Reported measurements

By experiment, one obtains for CaO (Fm-3m, NaCl type) a bulk modulus of 110 GPa.

Measurements on CaO (adiabatic, 600 K) yield a bulk modulus of 108 GPa.

By experiment, one obtains for MnTiO3 (R3c, LiNbO3 type, MnTiO3 II) a bulk modulus of 158 GPa.

Measurements on PtC (Fm-3m, rock salt type) yield a bulk modulus of 301 GPa.

By experiment, one obtains for Ge (isothermal) a bulk modulus of 77 GPa.

Measurements on Al (adiabatic, 223 K) yield a bulk modulus of 78 GPa.

Measurements on Mg2SiO4 (Fd-3m, ringwoodite, isothermal, converted from adiabatic) yield a bulk modulus of 184 GPa.

Measurements on Sb (trigonal, Reuss value from single-crystal elastic constants, 298 K) yield a bulk modulus of 36 GPa.

By experiment, one obtains for SiO2 (P41212, α-cristobalite (cristobalite I)) a bulk modulus of 12 GPa.

Measurements on ZnCl2 (distorted CdI2 type, high-pressure phase) yield a bulk modulus of 45 GPa.

By experiment, one obtains for RbCl (Fm-3m, NaCl structure) a bulk modulus of 16 GPa.

By experiment, one obtains for Fe3Al2Si3O12 (almandine, garnet, isothermal, K0' fixed at 4, 298 K) a bulk modulus of 168 GPa.

Measurements on Ca3Al2(SiO4)3 (Ia-3d, grossular garnet, adiabatic, isotropic average, 600 K) yield a bulk modulus of 163 GPa.

Measurements on Cu (approximate value) yield a bulk modulus of 140 GPa.

By experiment, one obtains for GaSb a bulk modulus of 56 GPa.

By experiment, one obtains for CaO (adiabatic) a bulk modulus of 112 GPa.

By experiment, one obtains for Ni2GeO4 a bulk modulus of 203 GPa.

Measurements on Ba6Ge25 (clathrate type-IX, 298 K) yield a bulk modulus of 44 GPa.

By experiment, one obtains for U a bulk modulus of 100 GPa.

By experiment, one obtains for Cu50Zr50 (amorphous) a bulk modulus of 101 GPa.

By experiment, one obtains for U (polycrystal, rolled in α phase at 600 C, 298 K) a bulk modulus of 105 GPa.

Measurements on InN (P63mc, wurtzite) yield a bulk modulus of 140 GPa.

By experiment, one obtains for ThN (298 K) a bulk modulus of 175 GPa.

By experiment, one obtains for RbI (Fm-3m, NaCl structure, adiabatic, 298 K) a bulk modulus of 10 GPa.